Experimental results

formula	Debye temperature (lab-measured) [K]
Cs (approximate value)	45
Al (effective value at T near half the Debye temperature, calorimetric)	385
Ce (low-temperature limit)	136
Hf (295 K)	210
Ag (from elastic constants at 0 K, elastic)	239
Mg3Al2Si3O12 (Ia-3d, pyrope, from room-temperature mean sound velocity, elastic)	788
AgCl (determined at T near half the Debye temperature, calorimetric)	180
Pb (from Grüneisen resistance formula, resistivity)	92
In (mostly from low-temperature calorimetry)	108
LaNi2Cu3 (polycrystal, calorimetric)	323
In (elastic)	85
Re0.56Nb0.11Zr0.11Hf0.11Ti0.11 (hcp, calorimetric)	310
C (Fd-3m, diamond, calorimetric, 300 K)	1860
RbCl (Fm-3m, NaCl type, calorimetric)	168
Li (elastic)	337
Mg0.75Fe0.25Al2O4 (Fd-3m, spinel, elastic)	788